Reported measurements

Ga (atomisation enthalpy) | experimental | cohesive energy 277 kJ/mol
La (enthalpy of sublimation) | experimental | cohesive energy 431 kJ/mol
Tb (P63/mmc, hcp, sublimation enthalpy at 298 K, 298 K) | experimental | cohesive energy 388.7 kJ/mol
Be (heat of sublimation at 0 K, 0 K) | experimental | cohesive energy 321 kJ/mol
B (sublimation enthalpy at 25 C, 298 K) | experimental | cohesive energy 565 kJ/mol
Y (atomisation enthalpy at 298 K from standard-state element, 298 K) | experimental | cohesive energy 424.7 kJ/mol
Y (sublimation enthalpy to atoms) | experimental | cohesive energy 424.7 kJ/mol
Ti (standard enthalpy of atomisation at 298.15 K, 298 K) | experimental | cohesive energy 469.9 kJ/mol
Zn (heat of atomization at 25 C, 298 K) | experimental | cohesive energy 131 kJ/mol
Ir (enthalpy of atomisation at 298 K, 298.15 K) | experimental | cohesive energy 665.3 kJ/mol
Zr (standard enthalpy of atomization at 298 K, 298 K) | experimental | cohesive energy 609 kJ/mol
In (enthalpy of atomization at 298.15 K, 298.15 K) | experimental | cohesive energy 243.3 kJ/mol
Na (atomization enthalpy at 25 C, 298 K) | experimental | cohesive energy 107.5 kJ/mol
Hg (solid) | experimental | cohesive energy 62 kJ/mol
Ti (atomisation enthalpy at 298 K, 298 K) | experimental | cohesive energy 473 kJ/mol
FeS2 (standard enthalpy of atomisation at 298 K, 298 K) | experimental | cohesive energy 1152.1 kJ/mol
Si (atomization enthalpy at 298 K, 298 K) | experimental | cohesive energy 452 kJ/mol
S (heat of atomization) | experimental | cohesive energy 280 kJ/mol
P (atomisation enthalpy at 298 K, 298 K) | experimental | cohesive energy 316.5 kJ/mol
Rb (sublimation enthalpy to monatomic gas at 298 K, 298 K) | experimental | cohesive energy 80.9 kJ/mol
Cs (atomisation enthalpy from standard state) | experimental | cohesive energy 78.2 kJ/mol
Au (enthalpy of atomisation at 298 K, 298 K) | experimental | cohesive energy 368.2 kJ/mol
Cu (enthalpy of atomization at 298.15 K, 298.15 K) | experimental | cohesive energy 337.6 kJ/mol
Fe (standard enthalpy of atomization) | experimental | cohesive energy 415 kJ/mol